{"formula": "Cs2Se", "source": "experimental", "density [g/cm³]": 4.39}